Li2BaSnS4 is characterized by a band gap of 3.07 eV.

Cu2ZnGeS4 (orthorhombic) possesses a band gap of about 2.1 eV.